Values from experiment

Researchers measured FeZn13 (C2/m, zeta, incongruent (peritectic)) and found that its melting point is 530 °C.

Researchers measured Cu2O (Pn-3m) and found that its melting point is 1230 °C.

Researchers measured Na2S and found that its melting point is 1180 °C.

When FeBr3(H2O)6 is measured, the melting point is 27 °C.

When Bi2O3 (orthorhombic, yellow) is measured, the melting point is 820 °C.

Researchers measured Al (fcc) and found that its melting point is 660 °C.

When La2O3 (A, hexagonal) is measured, the melting point is 2320 °C.

When Au3Zr is measured, the melting point is 1560 °C.

Researchers measured Ca2B2O5 and found that its melting point is 1310 °C.

When MgO (approximate) is measured, the melting point is 2800 °C.

Researchers measured NbB2 (approximate) and found that its melting point is 3000 °C.

Researchers measured Ag2Ga2SiSe6 (incongruent) and found that its melting point is 769 °C.

When ZrBe5 is measured, the melting point is 1530 °C.

When AgOTeF5 is measured, the melting point is 92 °C.

Researchers measured CaCl2 and found that its melting point is 777 °C.

Researchers measured K2PO3F and found that its melting point is 825 °C.